{"formula": "CuInS2 (I-42d, chalcopyrite)", "source": "lab-measured", "microindentation hardness [GPa]": 2.5}